Values from experiment

Ti3SiC2 (298 K) by measurement -> Poisson's ratio 0.2